Laboratory data

[lab-measured] BaF2 (Fm-3m, fluorite, 298 K): zone-centre LO phonon = 331 cm⁻¹
[lab-measured] CuCl (40 K): zone-centre LO phonon = 210 cm⁻¹
[lab-measured] KBr (Fm-3m, NaCl structure, 298 K): zone-centre LO phonon = 158 cm⁻¹
[lab-measured] SrF2 (300 K): zone-centre LO phonon = 383 cm⁻¹
[lab-measured] CdS (F-43m, film, cubic): zone-centre LO phonon = 303 cm⁻¹
[lab-measured] PbTe (temperature-independent): zone-centre LO phonon = 114 cm⁻¹
[lab-measured] PbS (Fm-3m, galena, natural grains in sulfide ore, 298 K): zone-centre LO phonon = 210 cm⁻¹
[lab-measured] GaN (P63mc, film, wurtzite, A1, approximate, GaN layer under InAlGaN on sapphire, 298 K): zone-centre LO phonon = 735 cm⁻¹
[lab-measured] ZnO (P63mc, wurtzite, A1, 298 K): zone-centre LO phonon = 577 cm⁻¹
[lab-measured] ZnS (zincblende): zone-centre LO phonon = 352 cm⁻¹
[lab-measured] C (Fd-3m, diamond): zone-centre LO phonon = 1335 cm⁻¹
[lab-measured] Hg0.8Cd0.2Te (F-43m, zincblende, CdTe-like mode, p-type, not resolved from TO, 77 K): zone-centre LO phonon = 156 cm⁻¹